Values from experiment

By experiment, one obtains for Si3N4 (P31c, polycrystal, α, 273 to 1273 K) a linear thermal expansion coefficient of 3.64 10⁻⁶/K. Measurements on ZnS (CVD material, 293 to 873 K) yield a linear thermal expansion coefficient of 7.89 10⁻⁶/K. By experiment, one obtains for LiF a linear thermal expansion coefficient of 34.17 10⁻⁶/K. Measurements on AgCuSe (orthorhombic, along c, 295 to 423 K) yield a linear thermal expansion coefficient of 8.53 10⁻⁶/K. Measurements on I (average over axes, 293 K) yield a linear thermal expansion coefficient of 87 10⁻⁶/K. By experiment, one obtains for W (100 K) a linear thermal expansion coefficient of 2.6 10⁻⁶/K. Measurements on Al (fcc, 99.996% purity, 373 to 573 K) yield a linear thermal expansion coefficient of 25.45 10⁻⁶/K. By experiment, one obtains for Al2O3 (ceramic, 99.9% pure, sintered, 298 to 773 K) a linear thermal expansion coefficient of 7.4 10⁻⁶/K. By experiment, one obtains for Si3N4 (ceramic, hot pressed, 273 to 1273 K) a linear thermal expansion coefficient of 3.2 10⁻⁶/K. Measurements on Pb5Ge3O11 (along c, 323 to 447 K) yield a linear thermal expansion coefficient of 6.6 10⁻⁶/K. By experiment, one obtains for AlAs (300 K) a linear thermal expansion coefficient of 4.28 10⁻⁶/K. By experiment, one obtains for Cu (Fm-3m, fcc (A1)) a linear thermal expansion coefficient of 16.45 10⁻⁶/K. By experiment, one obtains for Cu2O (Pn-3m, cuprite, 313 K) a linear thermal expansion coefficient of 0.93 10⁻⁶/K. By experiment, one obtains for Se (amorphous, 195 to 273 K) a linear thermal expansion coefficient of 42.7 10⁻⁶/K. Measurements on Be (polycrystal, grade S-200-FH) yield a linear thermal expansion coefficient of 11.3 10⁻⁶/K. Measurements on Al2O3 (mean over range, 273 to 1273 K) yield a linear thermal expansion coefficient of 8.8 10⁻⁶/K.